Laboratory data

| formula | quadrupole splitting [mm/s], lab-measured |
|---|---|
| Lu2Fe14B (8j2 site, for Fe, 298 K) | 0.31 |
| FeOOH (for Fe, 77 K) | 0.72 |
| Gd2Fe14B (16k1 site, for Fe, 85 K) | 0.37 |
| Na3Fe(CN)5NH3(H2O) (for Fe, 146 K) | 0.66 |
| BaSnF4 (polycrystal, Sn(II) doublet, wet preparation, for Sn, 298 K) | 1.5 |
| FeSO4(H2O)7 (for Fe, 333 K) | 3.1 |
| KAu(CN)2Br2 (liquid helium temperature, for Au) | 5.4 |
| Fe3(PO4)2(H2O)8 (Fe site 2, for Fe, 80 K) | 3.2 |